Table 1. Energy gap of some solids
Material	Eg (eV)
copper niobate (CuNb₂O₆)	1.9
Cu₃LuS₃	1.5